Laboratory data

Task: give the experimental result for WC (Fm-3m, γ, cubic B1).
Answer: unit cell a = 4.266 Å